Measured properties

composition	linear thermal expansion coefficient (lab-measured) [10⁻⁶/K]
C (Fd-3m, diamond, natural type IIa, 173 K)	0.4
(Mo0.296Nb0.704)5Si3 (I4/mcm, powder, W5Si3 type, along c, 293 to 673 K)	8.7
GaN (P63mc, wurtzite, along a, 300 to 900 K)	5.6
Rh (279 to 294 K)	8.9
AgBr (face centered cubic)	30
Mo (1000 K)	6.1
ThC2 (298 K)	8.5
ZrB2 (ceramic, 298 to 773 K)	6.1
TlBr (243 to 398 K)	51
Fe (255 to 373 K)	11
BaTi4O9 (ceramic)	9.1
TiO2 (tetragonal, 300 to 1772 K)	8.8
Y2O3 (mean over range, 300 to 1000 K)	7.5
Sb (rhombohedral, in the basal plane, 293 to 303 K)	8
Mg2SiO4 (forsterite)	9.4
Pt (673 K)	9.5
Ge33As12Se55 (amorphous)	12
Co (in the basal plane, 298 K)	13
C (P63/mmc, graphite, in the basal plane, 273 to 423 K)	-1.5
BeO (ceramic, not stated whether mean up to T, 1773 K)	10
CaF2 (Fm-3m, fluorite, 273 to 373 K)	19
Cr (film, electrodeposited from chromic acid, 293 to 1323 K)	11
W (polycrystal, 293 K)	4.4
SrTiO3 (perovskite, 100 to 300 K)	9.5